Values from experiment

Measurements on PbFe6(SO4)4(OH)12 (at 589 nm, plumbojarosite, along c) yield a refractive index of 1.783.